Values from experiment

[measured] Fe (Im-3m, bcc, high-temperature, above 1394 C): unit cell = a = 2.93 Å
[measured] NdS (Fm-3m, NaCl type): unit cell = a = 5.69 Å
[measured] PrNi2.67Sn5.44 (Im-3, GdNi2.67Sn5.44 type): unit cell = a = 11.9 Å
[measured] AuSn (P63/mmc, NiAs type, composition may deviate from nominal): unit cell = a = 4.31 Å, c = 5.5 Å
[measured] Zn0.9413Hg0.0587 (P63/mmc, hcp (A3)): unit cell = a = 2.67 Å, c = 4.99 Å
[measured] ThFe2Ge2 (I4/mmm, ThCr2Si2 type): unit cell = a = 4.1 Å, c = 10.22 Å
[measured] HoNi4B (P6/mmm, 298 K): unit cell = c = 6.95 Å
[measured] HgTlAsS3 (christite, synthetic): unit cell = a = 6.11 Å, b = 16.19 Å, c = 6.11 Å
[measured] YAl (orthorhombic): unit cell = a = 3.88 Å, b = 11.52 Å, c = 4.38 Å
[measured] Al: unit cell = a = 4.02 Å
[measured] (NH4)3Tc2Cl8(H2O)2 (P3121): unit cell = a = 13.04 Å, c = 8.4 Å
[measured] PbAgSbS3 (freieslebenite): unit cell = a = 7.53 Å, c = 5.88 Å
[measured] Ca5Si6O16(OH)2(H2O)7 (tobermorite-14A): unit cell = a = 6.74 Å, b = 7.42 Å, c = 27.99 Å
[measured] CuNd3SnS7 (hexagonal): unit cell = a = 10.04 Å
[measured] Sn1.32S (film, herzenbergite, orthorhombic, Pbnm setting; film heated at 200 C, Sn/S by EDX): unit cell = a = 4.32 Å, b = 11.24 Å, c = 3.98 Å
[measured] CuInTe2 (I-42d, chalcopyrite): unit cell = a = 6.2 Å, c = 12.42 Å
[measured] DyNiAl2 (MgCuAl2 type): unit cell = a = 4.08 Å, b = 10.08 Å, c = 6.93 Å
[measured] InSm3C (Pm-3m, cubic antiperovskite): unit cell = a = 5 Å
[measured] BaRh2 (Fd-3m, MgCu2 type): unit cell = a = 7.84 Å
[measured] Ce3B2N4 (orthorhombic): unit cell = a = 3.56 Å
[measured] Fe10S11 (intermediate pyrrhotite 11C, orthorhombic): unit cell = a = 6.89 Å, b = 11.95 Å, c = 63.18 Å
[measured] KMg3AlSi3O9.9(OH)0.16F1.84 (fluorophlogopite 1M): unit cell = a = 5.31 Å, b = 9.18 Å, c = 10.14 Å
[measured] Pd3SbTe4 (Fm-3m, borovskite): unit cell = a = 5.79 Å
[measured] NbN0.976 (Fm-3m, polycrystal, delta, B1 (rock-salt)): unit cell = a = 4.37 Å
[measured] Cu2In2O5 (powder, orthorhombic indexing, short axis c'): unit cell = c = 3.28 Å
[measured] LaTe (Fm-3m, NaCl type): unit cell = a = 6.43 Å
[measured] Ni(NH3)6Cl2 (Fm-3m, K2PtCl6 type): unit cell = a = 10.09 Å
[measured] In5Sn8Sb13Se35 (monoclinic): unit cell = a = 31.71 Å, b = 4.05 Å, c = 26.43 Å
[measured] (NH4)2Co2(SO4)3 (P213, langbeinite): unit cell = a = 10 Å
[measured] Na3BP2: unit cell = a = 7 Å, b = 9.28 Å, c = 9.16 Å
[measured] K2Na4Ca3Ti2Be4Si12O38 (odintsovite): unit cell = a = 14.24 Å, b = 13.04 Å, c = 33.48 Å
[measured] La1.5Ba1.5Cu2O5.85 (powder, Sr3Ti2O7-derived, tetragonal): unit cell = a = 3.88 Å, c = 20.86 Å